In the laboratory, BaF2 shows a Abbe number of 81.8.